MgO (Fm-3m, periclase, 77 to 1315 K) by measurement -> volume thermal expansion coefficient 36 10⁻⁶/K
Ag (273 to 373 K) by measurement -> volume thermal expansion coefficient 58 10⁻⁶/K
Sc2W3O12 (Pbcn, orthorhombic, 303 to 1073 K) by measurement -> volume thermal expansion coefficient -5.7 10⁻⁶/K
SiO2 (amorphous, 600 K) by measurement -> volume thermal expansion coefficient 1.8 10⁻⁶/K
CaO (1200 K) by measurement -> volume thermal expansion coefficient 43 10⁻⁶/K
KOH (mean over range, 303 to 363 K) by measurement -> volume thermal expansion coefficient 188 10⁻⁶/K
Be3Al2Si6O18 (beryl) by measurement -> volume thermal expansion coefficient 1.7 10⁻⁶/K
Bi (solid at melting point) by measurement -> volume thermal expansion coefficient 40 10⁻⁶/K
Cu (273 to 373 K) by measurement -> volume thermal expansion coefficient 50 10⁻⁶/K
PI3 (78 to 194 K) by measurement -> volume thermal expansion coefficient 180 10⁻⁶/K
ZrW2O8 (cubic, from lattice parameter, 102 K) by measurement -> volume thermal expansion coefficient -30 10⁻⁶/K
Fe3Al2(SiO4)3 (garnet, 1073 K) by measurement -> volume thermal expansion coefficient 30 10⁻⁶/K